Experimental results

As measured, Pd (Fm-3m, fcc, dilute H limit, up to 1220 K, for H) is found to have a diffusion prefactor D0 of 0.0029 cm²/s. Fe (Im-3m, polycrystal, α, paramagnetic, for Mn, 1073 to 1173 K) was studied experimentally, and its diffusion prefactor D0 equals 0.35 cm²/s.